Reported measurements

compound, source, electron mass [m_e]
"CdSe (apparent polaron cyclotron mass, H perpendicular to c, photon energy 73.4 meV, above LO phonon, 150 to 300 K)", measured, 0.114
BaTiO3 (n-type), measured, 6.5
"PbS (Fm-3m, rock-salt, band edge, L point, transverse)", measured, 0.08
"Cd2SnO4 (film, degenerate n-type, highest value among samples)", measured, 0.25
"GaN (P63mc, wurtzite)", measured, 0.19
"SiC (4H, density-of-states, per conduction band minimum)", measured, 0.39
CdSe (along c), measured, 0.12
"Si (diamond cubic, low temperature, transverse)", measured, 0.1905
"Ne (solid, from Wannier series of methyl iodide impurity)", measured, 0.5
"InSb (F-43m, zincblende, band edge)", measured, 0.013
"ZnSe (cubic, band mass without polaron enhancement)", measured, 0.13
ZnSe (from low-temperature measurements), measured, 0.142
"RbI (polaron mass, low temperature)", measured, 0.72
"HgTe0.2Se0.8 (F-43m, polycrystal, 2.4e+17 carriers per cm³, zincblende, 77 K)", measured, 0.038
CdTe (conduction band minimum at k=0), measured, 0.096
"GaN0.0001As0.9999 (film, 7.6e+18 carriers per cm³, density-of-states, at Fermi level, heavily n-type, 298 K)", measured, 0.07
"Cd3As2 (n-type, degenerate, 298 K)", measured, 0.046
"Cd3As2 (8.3e+18 carriers per cm³, transverse cyclotron mass at Fermi level, nonparabolic band, 4.2 to 40 K)", measured, 0.065
"Sn (α (gray tin, cubic))", measured, 0.02
"P (black phosphorus, photon energy 1.3-3.2 meV, along a)", measured, 1.03
"Mg2Si0.4Sn0.6 (1.7e+20 carriers per cm³, density-of-states, from Sommerfeld coefficient, Sb-doped (y = 0.015), two converged bands)", measured, 1.51
CdS, measured, 0.19
"SnO2 (directional mass, along c)", measured, 0.23
"SiC (P63mc, 6H, longitudinal)", measured, 2
"ZnO (P63mc, wurtzite, 6 K)", measured, 0.275
"Ba7.79Ga14.81Si31.40 (clathrate, density-of-states, single parabolic band analysis, 298 K)", measured, 2
CuCl (from emission band temperature shift), measured, 0.48
"PbS (Fm-3m, rock-salt, band edge, L point, longitudinal)", measured, 0.1
"CdS (density-of-states, 298 K)", measured, 0.21
"PbSe (n-type, average for 1-2e17 cm-3, apparent Faraday mass assuming spherical energy surfaces, 300 K)", measured, 0.114
GaP (averaged mass of a single valley), measured, 0.58
"InP (F-43m, zincblende, Gamma valley, 500 K)", measured, 0.068